The band gap is 2.26 eV for zinc telluride and 1.47 eV for Cu₂ZnSiTe₄.